formula, source, electron mobility [cm²/(V s)]
"InP (1e+18 carriers per cm³, n-type, Sn-doped, 297 K)", measured, 1860
"GaN (film, 6e+18 carriers per cm³, Si-doped, in the basal plane, Hall, 300 K)", measured, 190
"GaAs (V-doped, semi-insulating, n-type, approximate, 300 K)", measured, 3000
As2Se3 (300 K), measured, 15
"Ge (diamond structure, 298 K)", measured, 3900
"Ge (relatively pure, 300 K)", measured, 3800
"Cu (approximate value, 298 K)", measured, 30
"CdTe (F-43m, sphalerite, 298 K)", measured, 1200
InSb (77 K), measured, 400000
"ZnO (adamantine, Hall, 300 K)", measured, 200
"Ga0.66In0.34Sb (polycrystal, 1.3e+18 carriers per cm³, 300 K)", measured, 8800
"ZnO (film, 8e+20 carriers per cm³, Al-doped, CVD, Hall)", measured, 35
"Ge (very pure, lightly doped, 298 K)", measured, 3800
"Cd3As2 (amorphous, film, 2.3e+18 carriers per cm³, Hall, 300 K)", measured, 420
"In2O3 (film, 2.7e+20 carriers per cm³, Sn-doped (ITO), as-deposited)", measured, 54
"InSb (3.9e+15 carriers per cm³, n-type, Hall, 77 K)", measured, 206000
"Ag (drift, 300 K)", measured, 56
"GaAs (film, 1.6e+15 carriers per cm³, n-type MOVPE epilayer, undoped, 77 K)", measured, 44000
"GaAs (F-43m, zincblende, undoped, 298 K)", measured, 8500
"SnO2 (film, 6e+20 carriers per cm³, Sb-doped, vapour-reaction film, Hall)", measured, 14
"GaN (film, 6.3e+17 carriers per cm³, Si-doped, epitaxial on sapphire (0001), Hall)", measured, 360
"GaAs (3.7e+17 carriers per cm³, n-type, Bridgman-grown, mainly silicon contaminated, 300 K)", measured, 3790
"C (Fd-3m, film, diamond, n-type, P-doped, highest value, Hall, 298 K)", measured, 660
"SiC (P63mc, 4H, low doping, along c, 298 K)", measured, 1200